Experimental results

When FeCr2Se4 (monoclinic, NiAs-related) is measured, the unit cell is c = 11.85 Å.

Researchers measured Ti5Si3 and found that its unit cell is a = 7.46 Å, c = 5.16 Å.

When Ba2SiS4 (orthorhombic) is measured, the unit cell is a = 8.93 Å.

When Ti2Be17 (P63/mmc, Th2Ni17 type) is measured, the unit cell is a = 7.36 Å, c = 7.3 Å.